Laboratory data

In the laboratory, Mn2SiO4 (adiabatic, isotropic average, 500 K) shows a bulk modulus of 125 GPa. In the laboratory, Hf0.9Y0.2O2.1 (Fm-3m, fluorite, isothermal, from single-crystal constants, 298 K) shows a bulk modulus of 224.02 GPa.